Values from experiment

## Mn
Lab-measured results
melting point: 1525 K

## Fe0.95O (cubic)
Lab-measured results
melting point: 1641 K